composition, source, magnetic anisotropy constant [MJ/m³]
Y2Fe14B (4.2 K), lab-measured, 0.8
"Co (hcp, 4.2 K)", lab-measured, 0.77
Fe0.879Si0.121 (6.5 wt% Si), lab-measured, 0.02
"MnAl (P4/mmm, L1_0, uniaxial Ku, 300 K)", lab-measured, 1.7
"Fe0.2Co0.15Ni0.65 (K1, 474 K)", lab-measured, -8e-05
"Mn0.54Ga0.46 (P4/mmm, film, L1_0, uniaxial Ku, on Cr (001), 300 K)", lab-measured, 1.05
"Ni (Fm-3m, fcc)", lab-measured, -0.005
"Fe0.6Co0.4 (K1; composition in %, 293 K)", lab-measured, 0.0045